composition, source, formation enthalpy [kJ/mol]
CaS (298 K), measured, -473.2
PbSeO3 (298 K), measured, -532.08
W5Si3 (298 K), measured, -194.6
BiCl3 (298 K), measured, -379.3
NaClO3 (298 K), measured, -358.7
Hg2Cl2, measured, -262
"TaC (fcc metal sublattice, 298 K)", measured, -140
"Th3Si2 (tetragonal, 298 K)", measured, -284.9